formula	resistivity (measured) [μΩ cm]
Cu0.6831Ni0.3169 (273 K)	36.67